- Cu5FeS4 (low-bornite, tetragonal, natural specimen, 298 K): unit cell (experimental) a = 10.94 Å, c = 21.88 Å
- Ca2(SiO3OH)OH (α-hydrate, orthorhombic): unit cell (experimental) c = 10.61 Å
- Ce0.32Pr0.29Nd0.39OBiS2: unit cell (experimental) c = 13.62 Å
- RbNbTeO6 (Fd-3m, pyrochlore type): unit cell (experimental) a = 10.25 Å
- CsTb(SO4)2 (monoclinic, B2 setting, unique axis c): unit cell (experimental) a = 9.4 Å, b = 7.75 Å, c = 5.35 Å
- FeSi2 (P4/mmm, α): unit cell (experimental) a = 2.69 Å, c = 5.09 Å
- MnTiTa2O8 (titanowodginite): unit cell (experimental) a = 9.47 Å, b = 11.43 Å, c = 5.13 Å
- W5Si3 (tetragonal): unit cell (experimental) a = 9.56 Å
- LaMg3 (Fm-3m, powder, BiF3 type): unit cell (experimental) a = 7.47 Å
- BaCdGaF7 (BaMnGaF7 type): unit cell (experimental) a = 13.9 Å, b = 5.35 Å, c = 14.95 Å
- CrCl3 (hexagonal): unit cell (experimental) a = 6.01 Å, c = 17.33 Å
- SrCeO3 (perovskite, distorted perovskite, multiple cell): unit cell (experimental) a = 8.54 Å, b = 8.54 Å, c = 8.54 Å
- BaLi4: unit cell (experimental) a = 11.03 Å, c = 8.89 Å
- SN (film, γ, epitaxial on KI or NaF): unit cell (experimental) a = 9.2 Å, c = 4.93 Å
- OsO2 (P42/mnm, rutile type): unit cell (experimental) a = 4.5 Å, c = 3.18 Å
- Tl3Co(NO2)6: unit cell (experimental) a = 10.74 Å
- K2Mo6Se6 (P63/m): unit cell (experimental) c = 4.48 Å
- BiAsO4 (tetragonal): unit cell (experimental) a = 5.08 Å, c = 11.7 Å
- Ca5(PO4)3OH (hydroxyapatite, synthetic): unit cell (experimental) a = 9.42 Å, c = 6.88 Å
- Bi2Ru2O7 (Fd-3m, powder, pyrochlore, Bi- and O-deficient, refined occupancies Bi 0.934, O2 0.87): unit cell (experimental) a = 10.29 Å
- Na0.776K0.024Ba0.2Nb0.72Sb0.08Ti0.2O3 (ceramic, cubic, 298 K): unit cell (experimental) a = 3.94 Å
- Tm2Si2O7 (powder, type C (monoclinic)): unit cell (experimental) a = 6.82 Å, c = 4.68 Å
- Ag2F (P-3m1, CdI2 type (C6)): unit cell (experimental) a = 3.01 Å, c = 5.72 Å
- K0.5(VO)(PO4)(H2O)1.5: unit cell (experimental) a = 6.28 Å, b = 6.29 Å, c = 6.68 Å